Measured properties

KH2PO4 (tetragonal, 298 K) by measurement -> unit cell c = 6.98 Å
Ba14InP11 (tetragonal) by measurement -> unit cell a = 17.1 Å, c = 22.94 Å
Ce12Pd95.09B24 by measurement -> unit cell a = 11.75 Å, b = 10.46 Å, c = 15.98 Å
KH (Fm-3m, rocksalt) by measurement -> unit cell a = 5.7 Å
NbC0.828 (powder, cubic) by measurement -> unit cell a = 4.46 Å
Fe3V7O16 (P63mc, nolanite) by measurement -> unit cell a = 5.85 Å, c = 9.25 Å
Cl2 (113 K) by measurement -> unit cell a = 6.29 Å, b = 4.5 Å, c = 8.21 Å
RbPbPS4 (orthorhombic, above the 182-184 K transition, 298 K) by measurement -> unit cell a = 17.49 Å, b = 6.71 Å, c = 6.42 Å
NaSmGeO4 by measurement -> unit cell a = 5.27 Å, b = 11.7 Å, c = 6.5 Å
Pb5Sb4S11 (boulangerite, monoclinic cell) by measurement -> unit cell a = 21.61 Å, b = 23.54 Å, c = 8.08 Å
CuBiSe2 (LiFeO2 type (NaCl superstructure or random)) by measurement -> unit cell a = 5.69 Å
V2C (P-3m1, Mo2C type) by measurement -> unit cell a = 2.9 Å, c = 4.59 Å
Te (hexagonal) by measurement -> unit cell a = 4.45 Å, c = 5.91 Å
NiF2 (P42/mnm, rutile) by measurement -> unit cell a = 4.65 Å, c = 3.08 Å
PbSe (film, tangential, 189 nm epitaxial layer on KCl(100), 0.05% strain) by measurement -> unit cell a = 6.13 Å
(Cd(NH3)5)(Cd(NH3)3)(Re4Te4(CN)12)(H2O)4 (triclinic) by measurement -> unit cell a = 12.73 Å, b = 13.41 Å, c = 13.92 Å
KSn2Li3Si12O30 (P6/mcc, brannockite) by measurement -> unit cell a = 10 Å, c = 14.26 Å
HfO2 (monoclinic, at 1640-1920 °C, 1913 to 2193 K) by measurement -> unit cell a = 5.21 Å, b = 5.15 Å, c = 5.43 Å
RbBF4 (orthorhombic) by measurement -> unit cell a = 7.29 Å, b = 9.1 Å
Eu2(SO4)3(H2O)8 (monoclinic) by measurement -> unit cell a = 18.32 Å, b = 6.75 Å, c = 13.56 Å
SrPt4Ge12 (Im-3, filled skutterudite) by measurement -> unit cell a = 8.65 Å
DyInAu (P-62m, powder, Fe2P type) by measurement -> unit cell c = 3.92 Å
PtIn2 (Fm-3m, fluorite type) by measurement -> unit cell a = 6.37 Å
CuErPbS3 (orthorhombic) by measurement -> unit cell a = 3.92 Å
SmCu2Sn2 (P4/nmm, CaBe2Ge2 type) by measurement -> unit cell a = 4.4 Å, c = 10.1 Å
MnSO4(H2O)4 (monoclinic) by measurement -> unit cell b = 13.8 Å
PdBiTe (cobaltite type) by measurement -> unit cell a = 6.66 Å
Cu by measurement -> unit cell a = 3.61 Å
Au3Hg (P63/mmc, A3) by measurement -> unit cell a = 2.91 Å, c = 4.78 Å
Y0.56Yb0.44NiO3 (powder, monoclinic perovskite, 295 K) by measurement -> unit cell a = 5.16 Å, b = 5.51 Å, c = 7.39 Å
TbCo3B2 (P6/mmm, 298 K) by measurement -> unit cell a = 5.05 Å
KH2PO4 (I-42d, tetragonal, paraelectric, F-centred cell (F-4d2 setting of I-42d), 126 K) by measurement -> unit cell a = 10.48 Å, c = 6.9 Å